When InSb (F-43m, 1e+17 carriers per cm³, zincblende, 77 K) is measured, the electron mobility is 150000 cm²/(V s).